Reported measurements

| composition | unit cell, measured |
|---|---|
| BaC2 (barium carbide type) | c = 7.06 Å |
| HfN (powder, cubic, combustion-synthesized powder) | a = 4.51 Å |
| FeB (orthorhombic) | a = 4.059 Å, b = 5.503 Å, c = 2.947 Å |
| NaPdZr2F11 (triclinic) | a = 7.91 Å, b = 5.746 Å, c = 5.745 Å |
| Ni3(AsO4)2(H2O)8 (annabergite) | a = 10.14 Å, b = 13.31 Å, c = 4.71 Å |
| NaCa2Al5Si5O20(H2O)6 (thomsonite) | a = 13.12 Å, b = 13.12 Å, c = 13.26 Å |
| Bi2Sr2CaCu2O8 | a = 5.4 Å, b = 5.41 Å |
| PrBiS3 (Sb2S3 type) | a = 11.2 Å, b = 11.28 Å, c = 3.96 Å |
| Cs2LiGaF6 (2L elpasolite, Cs2LiGaF6 type) | a = 6.249 Å, c = 5.086 Å |
| RbAg4I5 | a = 11.24 Å |
| CuSO4(H2O)5 (chalcanthite) | a = 6.11 Å, b = 10.673 Å, c = 5.95 Å |
| Mn1.54Sc0.46O3 (cubic, solid solution, 23.0 mol% Sc2O3) | a = 9.49 Å |
| TiSi2 (C54) | a = 8.268 Å, b = 4.8 Å, c = 8.552 Å |
| MnAl(PO3OH)2(OH)(H2O)6 (sinkankasite, triclinic) | b = 9.818 Å |
| LiNi0.6Co0.1Mn0.3O2 (R-3m, powder, α-NaFeO2 type, polycrystalline secondary particles, 1.18% Ni on Li sites) | a = 2.874 Å, c = 14.238 Å |
| Sn (I41/amd, βSn, Sn phase in Ni-P-Sn sample annealed at 200 °C) | c = 3.183 Å |
| PbGd3C (Pm-3m, cubic antiperovskite) | a = 4.948 Å |
| CaAl(PO4)(OH)2(H2O) (foggite, orthorhombic) | b = 21.334 Å |
| K6Pr4(SO4)9(H2O)8 (B2/b setting, unique axis c, gamma 101.6 deg) | a = 18.48 Å, b = 31.26 Å, c = 6.95 Å |
| UAl8Cu4 (I4/mmm, CeMn4Al8 type) | a = 8.763 Å, c = 5.104 Å |
| Dy2(OH)4SO4 (powder) | a = 13.854 Å, b = 3.599 Å, c = 6.247 Å |
| KNO2 (monoclinic) | b = 5 Å, c = 7.325 Å |
| Ba7Al13 (P-3m1, trigonal, listed as BaAl2, stoichiometry later revised to Ba7Al13) | a = 6.06 Å |
| BaAg0.5I0.5O3 (perovskite, pseudocubic subcell, cube root of volume per formula unit) | a = 4.23 Å |